Zr(Al0.4Fe0.6)2 (P63/mmc, C14) by measurement -> unit cell c = 8.322 Å
BaTb0.5Nb0.5O3 (perovskite, cubic or pseudocubic cell) by measurement -> unit cell a = 4.229 Å
Lu2FeB6 (Y2ReB6 type, 298 K) by measurement -> unit cell a = 8.969 Å, b = 11.34 Å, c = 3.49 Å
K3Si6N5(NH)6 (P4332) by measurement -> unit cell a = 10.789 Å
V2Hf0.5Zr0.5 (Fd-3m, powder, C15 cubic Laves, 298 K) by measurement -> unit cell a = 7.42 Å
GaSe (hexagonal, c = 32.0 A polytype) by measurement -> unit cell a = 3.755 Å, c = 31.99 Å
Fe3O4 (inverse spinel) by measurement -> unit cell a = 8.396 Å
KNa3SrSi8O19(H2O)4.3 (TR04, rhodesite series) by measurement -> unit cell a = 6.57 Å, b = 23.723 Å, c = 7.022 Å
Mn(NH3)6(BF4)2 (J1_1 (K2PtCl6 type)) by measurement -> unit cell a = 11.39 Å
Na2CsC60 (fcc, sample 2 of 2, same nominal composition) by measurement -> unit cell a = 14.176 Å
Rh0.915Mo0.085 (Fm-3m, fcc, annealed at 1810 C) by measurement -> unit cell a = 3.812 Å
GaI3 by measurement -> unit cell a = 6.09 Å, b = 18.29 Å, c = 5.94 Å
CaPt(CN)4(H2O)5 by measurement -> unit cell a = 17.36 Å, b = 19.3 Å, c = 6.72 Å
SiO2 (low tridymite) by measurement -> unit cell a = 18.45 Å, b = 4.99 Å, c = 23.83 Å
NaAlSi2O6 (jadeite) by measurement -> unit cell a = 9.437 Å, b = 8.574 Å, c = 5.225 Å
Ag1.55Cu0.45S (I, cubic, 573 K) by measurement -> unit cell a = 6.11 Å
Al2Cu (θ, tetragonal) by measurement -> unit cell a = 6.063 Å, c = 4.872 Å
Ni3Sn (LT) by measurement -> unit cell a = 5.297 Å
Cu1.8125S (roxbyite) by measurement -> unit cell a = 13.405 Å, b = 13.409 Å, c = 15.485 Å
CrNbO4 (P42/mnm, rutile type) by measurement -> unit cell a = 4.646 Å, c = 3.011 Å
TmBaCo4O7 (P63mc, hexagonal, swedenborgite type, 298 K) by measurement -> unit cell a = 6.276 Å, c = 10.24 Å
Pr6Ge2.5S14 (hexagonal) by measurement -> unit cell c = 5.82 Å
VO2 (P42/ncm, A) by measurement -> unit cell a = 8.43 Å, c = 7.68 Å
Sb2O4 (α (cervantite)) by measurement -> unit cell a = 5.436 Å, b = 4.81 Å, c = 11.76 Å
La9.5Si5.75Mg0.25O26 (P63, powder, apatite) by measurement -> unit cell a = 9.723 Å, c = 7.193 Å
LiFe5O8 (P4132, powder, ordered spinel) by measurement -> unit cell a = 8.331 Å
U3O7 (β, tetragonal) by measurement -> unit cell a = 5.371 Å, c = 5.532 Å
K2PdO2 by measurement -> unit cell a = 8.523 Å, b = 6.089 Å, c = 3.119 Å
Nb3Si (Pm-3n, film, A15, vapour-deposited, poor stoichiometry and/or order) by measurement -> unit cell a = 5.17 Å
Lu2Mg3(SiO4)3 (Ia-3d, garnet) by measurement -> unit cell a = 11.99 Å
Fe3N (ε, hexagonal, subcell of complex superstructure) by measurement -> unit cell a = 2.72 Å, c = 4.39 Å
Y0.05Mo0.05Er0.15Bi0.75O1.575 (Fm-3m, ceramic, δ (face-centred cubic), 298 K) by measurement -> unit cell a = 5.52 Å